Reported measurements

[lab-measured] SiC (ceramic, pressureless sintered): heat capacity = 27 J/(mol K)
[lab-measured] CaAl2O4 (powder, 298 K): heat capacity = 118 J/(mol K)